Sr4Fe4O11 (Cmmm, only half of Fe spins ordered) | lab-measured | Néel temperature 240 K
K2FeCl5(H2O) | lab-measured | Néel temperature 14.06 K
NdB6 | lab-measured | Néel temperature 8.45 K
MnTiO3 (I) | lab-measured | Néel temperature 63.5 K
Nd (α, hexagonal sites) | lab-measured | Néel temperature 19.9 K
Pr0.8Gd0.2B4 (ferromagnetic to antiferromagnetic transition on cooling) | lab-measured | Néel temperature 10.7 K
Dy (listed as magnetic ordering temperature) | lab-measured | Néel temperature 184 K
PrBa2Cu3O7 (ordering of the Pr sublattice) | lab-measured | Néel temperature 17.5 K